For strontium gallate, the energy gap is approximately 4.7 eV.

Pb₂Nb₂Se₄O₁₅'s energy gap is 3.15 eV.